compound, source, bond length [Å]
"CuMo6Se8 (R-3, rhombohedral, shortest intracluster distance, within Mo3 triangle, for Mo-Mo)", experimental, 2.691
"PbTiO3 (perovskite, mean of 12 bonds, for Pb-O)", experimental, 2.843
"Ta (cI2, for Ta-Ta, 298 K)", experimental, 2.861
"Cu (Fm-3m, fcc, listed as at melting point, for Cu-Cu)", experimental, 2.56
"Co (α, fcc, phase stable above 400 C, for Co-Co)", experimental, 2.511
"LiMnO4(H2O)3 (P63mc, for Mn-O)", experimental, 1.61
"LaOCl (Cl in the adjacent layer, for La-Cl)", experimental, 3.14
"CoSO4 (Cmcm, NiSO4 type, mean of six in MeO6 octahedron, for Co-O)", experimental, 2.07
"Ru (P63/mmc, hcp, average of the two near distances, for Ru-Ru, 298 K)", experimental, 2.67
"Ca4(Si2O6)(CO3)(OH)2 (fukalite, MDO1 polytype, average over Ca coordination polyhedra, for Ca-O)", experimental, 2.433
"Ba1.14Mo8O16 (triclinic, Mo(1)-O(2), regular clusters, for Mo-O)", experimental, 2.034
"XeO3 (P212121, orthorhombic, average of three bonds, for Xe-O)", experimental, 1.76
"K4Nb6Cl18 (bridging Cl, for Nb-Cl)", experimental, 2.49
"Cu2O (Cu2O type, for Cu-O)", experimental, 1.84
"Mo4P3 (Mo4P3 type, oP56, shortest Mo-Mo distance, for Mo-Mo)", experimental, 2.84
"Ar (solid, for Ar-Ar)", experimental, 3.755